Experiments find that EuPt4Ge12 (Im-3, filled skutterudite) has a Néel temperature of 1.78 K.
Experiments find that CePd2Si2 has a Néel temperature of 10 K.
Experiment gives La2CuO4 (powder, annealed 800 C in Ar, slightly oxygen deficient) a Néel temperature of 300 K.
Experiment gives FeMnO3 (Ia-3, bixbyite, ferrimagnetic to antiferromagnetic on cooling) a Néel temperature of 36 K.